formula & method & Young's modulus [GPa] \\
\hline
W (bcc, along [100]) & experiment & 389 \\
W (metal fibre) & experiment & 407 \\